Reported measurements

As measured, K2FeCl5(H2O) (Pnma, at 589 nm, erythrosiderite, middle principal value) is found to have a refractive index of 1.75.
Y3Al5O12 (Ia-3d, at 633 nm, garnet) was studied experimentally, and its refractive index equals 1.82.
CaWO4 (I41/a, scheelite, in the basal plane) was studied experimentally, and its refractive index equals 1.884.
NaErF4 (P-6, hexagonal, along c) was studied experimentally, and its refractive index equals 1.504.
PbZnSiO4 (at 589 nm, larsenite, least principal value) was studied experimentally, and its refractive index equals 1.92.
Li(N2H5)BeF4 (at 644 nm, greatest principal value) was studied experimentally, and its refractive index equals 1.4038.
As measured, ZnTe (at 1400 nm, 300 K) is found to have a refractive index of 2.7.
As measured, KDy(SO4)2(H2O) (P21/c, at 488 nm, least principal value, 298 K) is found to have a refractive index of 1.554.